- Ca(IO3)2(H2O)6 (at 589 nm, orthorhombic, middle principal value): refractive index (experimental) 1.644
- Na2Ca(CO3)2 (at 589 nm, natrofairchildite, in the basal plane): refractive index (experimental) 1.525
- K2PbCu(NO2)6 (at 589 nm): refractive index (experimental) 1.8
- LiInSe2 (at 500 nm, as-grown crystal, n_X, least principal value): refractive index (experimental) 2.5228
- AlF3 (film, at 193 nm): refractive index (experimental) 1.38
- HAl2Fe3(PO4)4F(H2O)18 (at 589 nm, least principal value): refractive index (experimental) 1.522
- C (Fd-3m, diamond): refractive index (experimental) 2.439
- Al (at 436 nm): refractive index (experimental) 0.595
- Ca7.8Na2.9K0.2Mg0.1Si77.6Al18.3Fe0.1O192(H2O)70 (Imma, at 589 nm, boggsite, middle principal value): refractive index (experimental) 1.481
- KGa(SO4)2(H2O)12 (at 589 nm, alum, relative to air, 292 to 298 K): refractive index (experimental) 1.4653
- ZnTe (film, at 150000 nm): refractive index (experimental) 3.2
- TeO2 (at 1000 nm, in the basal plane): refractive index (experimental) 2.208